PdPS is known to have a band gap of about 1.4 eV. NbPS is a metal (E_g = 0 eV).